By experiment, one obtains for FeTa2O6 (P42/mnm, tapiolite) a density of 7.9 g/cm³.
Measurements on Be3Al2Si6O18 (P6/mcc, beryl, synthetic emerald) yield a density of 2.65 g/cm³.
By experiment, one obtains for Dy2Zr2O7 (Fm-3m, fluorite, theoretical full density) a density of 7.273 g/cm³.
Measurements on Be3Al2Si6O18 (beryl, natural emerald, Cr-bearing, Tanzania) yield a density of 2.74 g/cm³.
Measurements on Li10GeP2S12 (approximate value) yield a density of 2.1 g/cm³.
Measurements on RbH (X-ray density) yield a density of 2.595 g/cm³.
Measurements on P (Cmce, black) yield a density of 2.7 g/cm³.
Measurements on Cl2 (solid) yield a density of 2.03 g/cm³.